- Ag3AsS3 (proustite, shorter of two short Ag-S bonds, for Ag-S): bond length (measured) 2.44 Å